Laboratory data

| formula | work function [eV], measured |
|---|---|
| Ti | 4.1 |
| Ge (cleaved surface, p-type sample, before annealing) | 4.8 |
| Rb | 2.3 |
| Sn (polycrystal) | 4.4 |
| In | 3.8 |
| Zr5Al3 (approximate, 1550 K) | 3 |
| BaB6 (extrapolated to 0 K from linear high-temperature fit) | 3.5 |
| Nb ((100) face) | 4.2 |
| C | 4.3 |
| Ni (apparent Richardson value, uncorrected for temperature dependence) | 5 |
| W (W0 in W = W0 + alpha T, extrapolated to 0 K) | 4.5 |
| Sr (average over several experimental determinations) | 2.4 |